| compound | Schottky barrier for electrons [eV], lab-measured |
|---|---|
| ZrO2 ((001) face, cubic, yttria-stabilised, no interlayer, from gap 5.80 eV minus hole barrier, with Ni) | 3.2 |
| GaAs ((100) face, n-type, CE surface, with Au, 300 K) | 0.95 |
| SiC (P63mc, 6H, n-type, unannealed contact, with Pt) | 1.33 |
| Si (with Al, 300 K) | 0.72 |
| AlSb (n-type, with Au) | 1.08 |
| InP (n-type, with Cu) | 0.48 |
| Si (n-type, with CoSi2) | 0.67 |
| Si (n-type, amorphous alloy contact, as-sputtered, with W35Zr65) | 0.54 |
| SiO2 (amorphous, film, not adjusted to zero field, with Mg) | 2.25 |
| GaAs ((110) face, UHV-cleaved, as-deposited, with Cr) | 0.66 |
| GaAs (film, 1e+16 carriers per cm³, MOCVD-grown GaAs, metal deposited in UHV, with V) | 0.8 |
| Si ((001) face, laterally homogeneous, image-force corrected, with PtSi) | 0.89 |
| GaAs (approximate, H2S adsorbed on UHV-cleaved surface before Al deposition, with Al) | 0.4 |
| SiC (F-43m, film, 3C, sputtered SiC film on Si, with Au) | 1.04 |
| SrTiO3 (Nb-doped substrate, thin-film SrRuO3 contact, with SrRuO3, 300 K) | 1.13 |
| Ge (n-type, ideality factor 1.51, with Au, 298 K) | 0.63 |